Values from experiment

composition, source, electron mobility [cm²/(V s)]
"ZnO (bulk, approximate, 298 K)", measured, 200
"PbS (film, 2e+18 carriers per cm³, n-type evaporated polycrystalline film, 0.3 um thick, approximate, 298 K)", measured, 500
"ZnO (film, 1.5e+17 carriers per cm³, undoped, sputtered on c-sapphire at 500 °C, Hall)", measured, 4.2
"Si (bulk, 300 K)", measured, 1400
"GaAs (film, 1e+14 carriers per cm³, n-type epitaxial, sample 132B, 300 K)", measured, 6350
AlSb (ZnS type), measured, 200
"CdS (P63mc, wurtzite)", measured, 250
"InN (P63mc, wurtzite, intrinsic or unintentionally doped, 300 K)", measured, 3200
"In2O3 (film, 2.5e+19 carriers per cm³, undoped, ALD at 500 C)", measured, 72
"InAs0.8P0.2 (n-type doped, Hall constant -180 cm3/As, 298 K)", measured, 10000
"CdS (low carrier density, Hall, 300 K)", measured, 340
"GaN (film, n-type above 1e18 cm-3, nominally undoped, MBE on c-plane sapphire, no Bi surfactant, poorly connected grains, Hall)", measured, 6